As measured, Zr(MoO4)2 (P-31c, high-temperature) is found to have a unit cell of a = 10.14 Å, c = 11.71 Å.
As measured, LiGa (Fd-3m, NaTl type) is found to have a unit cell of a = 6.2 Å.